{"formula": "Al2Si2O7 (metakaolinite, 298 K)", "source": "measured", "formation enthalpy [kJ/mol]": -3341}
{"formula": "CoSe2 (selected mean of calorimetric and electrochemical cell values, 298.15 K)", "source": "measured", "formation enthalpy [kJ/mol]": -105.5}
{"formula": "CaCO3 (aragonite, 298.15 K)", "source": "measured", "formation enthalpy [kJ/mol]": -1209.7}
{"formula": "NbO2 (298 K)", "source": "measured", "formation enthalpy [kJ/mol]": -795.7}
{"formula": "Sb2Se3 (298 K)", "source": "measured", "formation enthalpy [kJ/mol]": -127.7}
{"formula": "BaI2 (orthorhombic)", "source": "measured", "formation enthalpy [kJ/mol]": -610}
{"formula": "U3O8 (298 K)", "source": "measured", "formation enthalpy [kJ/mol]": -3535}
{"formula": "NaClO3 (298 K)", "source": "measured", "formation enthalpy [kJ/mol]": -358.7}
{"formula": "NaN3 (trigonal, 298 K)", "source": "measured", "formation enthalpy [kJ/mol]": 20}
{"formula": "Ga2O (298 K)", "source": "measured", "formation enthalpy [kJ/mol]": -347.5}
{"formula": "ZrBr3", "source": "measured", "formation enthalpy [kJ/mol]": -631.8}
{"formula": "CrCl3(H2O)6 ([Cr(H2O)4Cl2]Cl·2H2O, 298 K)", "source": "measured", "formation enthalpy [kJ/mol]": -2430}